[measured] Pb4Sb6S13 (robinsonite): unit cell = a = 16.519 Å, b = 17.641 Å, c = 3.971 Å
[measured] Na2Ge2Se5 (orthorhombic, first modification): unit cell = b = 6.167 Å
[measured] Pb3Sc2WO9 (Fm-3m, powder, perovskite, B-site ordered, doubled perovskite cell; temperature not stated (20 K or 290 K)): unit cell = a = 8.136 Å
[measured] Pt3Ge (monoclinic): unit cell = a = 7.931 Å, b = 7.767 Å, c = 7.767 Å
[measured] Al0.77Sc0.23N (P63mc, film, wurtzite, as-grown epitaxial film on sapphire, 298 K): unit cell = c = 4.988 Å
[measured] Si (powder, unannealed powder, 298 K): unit cell = a = 5.431 Å
[measured] TlMo6O17 (P-3m1): unit cell = b = 5.557 Å
[measured] SrAl3ErSiO3N4 (hexagonal): unit cell = a = 6.065 Å, c = 9.859 Å